Reported measurements

Experiment gives As (specific gravity relative to water) a density of 5.73 g/cm³.

Experiment gives Rb2CdSi4S10 (orthorhombic, calculated from X-ray cell) a density of 2.634 g/cm³.

Experiment gives Ba6Ge25 (clathrate type-IX, 298 K) a density of 5.68 g/cm³.

Experiments find that DySI (hexagonal) has a density of 5.23 g/cm³.